{"formula": "NdMg3", "source": "experimental", "magnetic order": "antiferromagnetic"}
{"formula": "Dy (below about 85 K; helical antiferromagnet above)", "source": "experimental", "magnetic order": "ferromagnetic"}
{"formula": "CrI3 (bulk layered crystal)", "source": "experimental", "magnetic order": "ferromagnetic"}
{"formula": "CrSBr (bulk, A-type)", "source": "experimental", "magnetic order": "antiferromagnetic"}
{"formula": "Fe2O3 (α)", "source": "experimental", "magnetic order": "antiferromagnetic"}
{"formula": "CsCoCl3(H2O)2 (canted)", "source": "experimental", "magnetic order": "antiferromagnetic"}
{"formula": "Ce2PtSi3 (AlB2-derived hexagonal)", "source": "experimental", "magnetic order": "ferromagnetic"}
{"formula": "ErNi2B2C (I4/mmm)", "source": "experimental", "magnetic order": "antiferromagnetic"}
{"formula": "LiNiPO4 (Pnma, olivine)", "source": "experimental", "magnetic order": "antiferromagnetic"}
{"formula": "Cr (sinusoidal structure)", "source": "experimental", "magnetic order": "antiferromagnetic"}
{"formula": "SrMnO3 (Pm-3m, cubic)", "source": "experimental", "magnetic order": "antiferromagnetic"}
{"formula": "TbFe2Si2", "source": "experimental", "magnetic order": "antiferromagnetic"}
{"formula": "YBa2Cu3O6.15 (powder, tetragonal)", "source": "experimental", "magnetic order": "antiferromagnetic"}
{"formula": "NiSiF6(H2O)6 (R-3)", "source": "experimental", "magnetic order": "ferromagnetic"}
{"formula": "Cr0.22Sb1.78Te3 (film, 5 quintuple layers thick, on sapphire (0001), 1.5 K)", "source": "experimental", "magnetic order": "ferromagnetic"}
{"formula": "EuSe (zero applied field)", "source": "experimental", "magnetic order": "antiferromagnetic"}
{"formula": "GdMnO3 (orthorhombic, canted A-type below 19 K)", "source": "experimental", "magnetic order": "antiferromagnetic"}
{"formula": "CsMnBr3 (P63/mmc)", "source": "experimental", "magnetic order": "antiferromagnetic"}
{"formula": "SrRuO3 (perovskite)", "source": "experimental", "magnetic order": "ferromagnetic"}
{"formula": "NdTe", "source": "experimental", "magnetic order": "antiferromagnetic"}
{"formula": "Li0.1Mn0.9Se (rock salt)", "source": "experimental", "magnetic order": "antiferromagnetic"}
{"formula": "La0.8Bi0.2MnO3", "source": "experimental", "magnetic order": "ferromagnetic"}
{"formula": "NdCoAsO", "source": "experimental", "magnetic order": "antiferromagnetic"}
{"formula": "Gd3Sc0.2Fe4.8O12 (Ia-3d, garnet)", "source": "experimental", "magnetic order": "ferrimagnetic"}
{"formula": "PrMnO3 (perovskite, low Mn4+ content)", "source": "experimental", "magnetic order": "antiferromagnetic"}
{"formula": "UPt", "source": "experimental", "magnetic order": "ferromagnetic"}
{"formula": "YFe4Al8 (I4/mmm, ThMn12 type, Fe sublattice, possible spin-glass state at lower temperature)", "source": "experimental", "magnetic order": "antiferromagnetic"}
{"formula": "Nd0.67Sr0.33CoO3", "source": "experimental", "magnetic order": "ferromagnetic"}
{"formula": "UP0.67Se0.33 (polycrystal, type IA)", "source": "experimental", "magnetic order": "antiferromagnetic"}
{"formula": "Tb0.91Y0.09Sb (MnO-type magnetic structure)", "source": "experimental", "magnetic order": "antiferromagnetic"}
{"formula": "Eu2CuO4 (non-collinear, Cu sublattice)", "source": "experimental", "magnetic order": "antiferromagnetic"}
{"formula": "FeO (bulk)", "source": "experimental", "magnetic order": "antiferromagnetic"}